Reported measurements

When ZnO (polycrystal, Zn-saturated, for Zn) is measured, the interstitial migration energy is 25 kcal/mol.